Values from experiment

Q: What heat capacity has been measured for Sb (metal, 298 K)?
A: 25.23 J/(mol K).

Q: What heat capacity has been measured for HgI2 (298 K)?
A: 77.75 J/(mol K).

Q: What heat capacity has been measured for TiO2 (298 K)?
A: 55.06 J/(mol K).

Q: What heat capacity has been measured for MnO (298 K)?
A: 44.6 J/(mol K).

Q: What heat capacity has been measured for BeSO4 (298 K)?
A: 88 J/(mol K).

Q: What heat capacity has been measured for HgI2 (α, 298 K)?
A: 77.1 J/(mol K).

Q: What heat capacity has been measured for TiO2 (P42/mnm, rutile, 298 K)?
A: 55.02 J/(mol K).

Q: What heat capacity has been measured for Sn (grey, 298.15 K)?
A: 25.77 J/(mol K).

Task: give the experimental result for Sr(NO3)2 (mean over the temperature range, 290 to 320 K).
Answer: heat capacity 160 J/(mol K)

Q: What heat capacity has been measured for Ni (293 K)?
A: 26.3 J/(mol K).

Task: give the experimental result for Rh.
Answer: heat capacity 25.34 J/(mol K)

Task: give the experimental result for Co (mean over range, 273 to 373 K).
Answer: heat capacity 25.9 J/(mol K)

Q: What heat capacity has been measured for Li2ZrO3 (298.15 K)?
A: 109.54 J/(mol K).

Q: What heat capacity has been measured for Si (293 K)?
A: 19 J/(mol K).

Q: What heat capacity has been measured for Au (pure, 293 K)?
A: 25.2 J/(mol K).

Q: What heat capacity has been measured for CrN (Fm-3m, rock-salt, 298 K)?
A: 51 J/(mol K).

Task: give the experimental result for UO2 (cubic).
Answer: heat capacity 63.3 J/(mol K)

Q: What heat capacity has been measured for I2 (282 to 371 K)?
A: 57.4 J/(mol K).

Q: What heat capacity has been measured for RbBr (298 K)?
A: 51.71 J/(mol K).

Q: What heat capacity has been measured for Ba(OH)2 (298 K)?
A: 90 J/(mol K).

Task: give the experimental result for BN (β, cubic).
Answer: heat capacity 16.6 J/(mol K)

Q: What heat capacity has been measured for GaAs (cubic)?
A: 50 J/(mol K).

Q: What heat capacity has been measured for Sn (β (white tin), tetragonal, 298 K)?
A: 27 J/(mol K).

Task: give the experimental result for Bi (mean over 0 to 100 C, 273 to 373 K).
Answer: heat capacity 25.9 J/(mol K)